Experimental results

According to lab measurements, Zn2P2O7 (C2/c, α, shortest P-O distance, terminal oxygen, P(1) site, for P-O) has a bond length of 1.5 Å.

According to lab measurements, CaCO3 (R-3c, calcite, for Ca-O, 299 K) has a bond length of 2.4 Å.

In the laboratory, Al4.5Si1.5O9.75 (Pbam, 3/2-mullite, tetrahedral T-O3, mixed Al/Si site, average structure, for (Al,Si)-O) shows a bond length of 1.7 Å.

According to lab measurements, Mo6Br12(H2O)2 (Br capping cluster faces, for Mo-Br) has a bond length of 2.6 Å.

According to lab measurements, N3P3Br6 (Pnma, P(1)-Br(1), for P-Br) has a bond length of 2.2 Å.

According to lab measurements, UAlFe (P-62m, Fe2P type, for U-U) has a bond length of 3.5 Å.

In the laboratory, AgI (P63mc, wurtzite, for Ag-I, 298 K) shows a bond length of 2.8 Å.

In the laboratory, BaI2 (PbCl2 type, mean over 9 neighbours, for Ba-I) shows a bond length of 3.7 Å.

According to lab measurements, Sn3F5Br (mean over 3-coordinate Sn(II), for Sn-F) has a bond length of 2.1 Å.

In the laboratory, NiF2 (for Ni-F) shows a bond length of 2 Å.

In the laboratory, YP (Fm-3m, NaCl type (B1), for Y-P) shows a bond length of 2.8 Å.

In the laboratory, KAlSi3O8 (C2/m, orthoclase, mean of partly ordered T1 site, for (Si,Al)-O) shows a bond length of 1.7 Å.

According to lab measurements, Ca2GeO4 (Pnma, olivine type, T-O(2) bond of tetrahedron, for Ge-O) has a bond length of 1.8 Å.

According to lab measurements, BiCl1.167 (shortest bond, in Bi2Cl8 2- ion, for Bi-Cl) has a bond length of 2.6 Å.

In the laboratory, K (Im-3m, bcc, for K-K, 293 K) shows a bond length of 4.6 Å.

According to lab measurements, RbI (for Rb-I) has a bond length of 3.6 Å.

According to lab measurements, IrAs3 (Im-3, skutterudite, longer edge of anion ring, for As-As, 298 K) has a bond length of 2.6 Å.

In the laboratory, Ca2SiO4 (Pnma, olivine, mean of SiO4 tetrahedron, for Si-O) shows a bond length of 1.6 Å.

In the laboratory, Na3PO4(H2O)12 (average P-O bond length, for P-O) shows a bond length of 1.5 Å.

In the laboratory, InAs (zincblende, for In-As, 298 K) shows a bond length of 2.6 Å.

In the laboratory, Bi2Mo3O12 (powder, ordered defect scheelite, Mo(2)-O(3) bond, for Mo-O) shows a bond length of 2 Å.

According to lab measurements, CuClLaNb2O7 (Pbam, orthorhombic 2a x 2b x c superstructure, for Cu-O) has a bond length of 1.9 Å.

According to lab measurements, Li4GeO4 (mean distance, for Li-O) has a bond length of 2 Å.

In the laboratory, TiO2 (P42/mnm, rutile, four nearest O atoms, for Ti-O) shows a bond length of 1.9 Å.

In the laboratory, Ca5In9Sn6 (P63/mmc, hexagonal, within In3 trimer, for In-In) shows a bond length of 3 Å.

According to lab measurements, Bi2O4 (mean Bi-O distance, Bi5+ site, for Bi-O) has a bond length of 2.1 Å.

In the laboratory, RbNiCl3 (mean of 12 neighbours, for Rb-Cl) shows a bond length of 3.6 Å.

According to lab measurements, K2MnCl4(H2O)2 (I4/mmm, tetragonal, corrected for thermal motion, for Mn-Cl) has a bond length of 2.5 Å.

According to lab measurements, Pa (A6, for Pa-Pa, 298 K) has a bond length of 3.2 Å.

In the laboratory, CaAl2Si2O8 (anorthite, mean of tetrahedron, site m0i0, for Si-O) shows a bond length of 1.6 Å.

According to lab measurements, Sm2Si2O7 (P41, tetragonal, P41, average over 9-coordinate Sm2 site, for Sm-O) has a bond length of 2.6 Å.

According to lab measurements, Cs2PuCl6 (mean, 12-coordinated Cs, for Cs-Cl) has a bond length of 3.7 Å.